Experimental results

- Pd0.8Ag0.2 (for H): activation energy of diffusion (lab-measured) 22.3 kJ/mol
- Mg2SiO4 (forsterite, for Fe, 1273 to 1473 K): activation energy of diffusion (lab-measured) 162 kJ/mol